Values from experiment

Q: What pressure derivative of the bulk modulus has been measured for InP (F-43m, zincblende)?
A: 4.59.

Q: What pressure derivative of the bulk modulus has been measured for BaO (8-coordinate, high-pressure phase)?
A: 6.

Q: What pressure derivative of the bulk modulus has been measured for Mo (isothermal, 298 K)?
A: 4.7.

Q: What pressure derivative of the bulk modulus has been measured for SiC (F-43m, 3C)?
A: 3.75.

Q: What pressure derivative of the bulk modulus has been measured for NaI (Fm-3m, rock salt, isothermal modulus, 295 K)?
A: 5.45.

Q: What pressure derivative of the bulk modulus has been measured for Cs?
A: 3.8.

Q: What pressure derivative of the bulk modulus has been measured for Co (ε, 298 K)?
A: 4.3.

Q: What pressure derivative of the bulk modulus has been measured for TlS (I4/mcm, polycrystal, TlSe type (TlS I), 298 K)?
A: 6.7.